composition, source, superconducting temperature [K]
"Tl2Ba2Ca2Cu3O10 (ceramic, Tl-2223, tetragonal, diamagnetic onset, as-sintered, nominal Tl1.7Ba2Ca2.3Cu3Oz)", lab-measured, 122
NdO0.89F0.11FeAs (1111), lab-measured, 52
LaRu4Sb12 (filled skutterudite), lab-measured, 2.8
ErBa2Cu3O7 (orthorhombic), lab-measured, 92